Experimental results

- SiC (ceramic, α, hot pressed, 99.35% dense, 1-2 wt% Al, 298 K): Young's modulus (experimental) 445 GPa
- Fe77.5P12.5C10 (amorphous, melt-spun wire, 100-160 um diameter): Young's modulus (experimental) 98 GPa
- YBa2Cu3O7 (orthorhombic, TSMG-textured, 300 K): Young's modulus (experimental) 189 GPa
- Te (298 K): Young's modulus (experimental) 44 GPa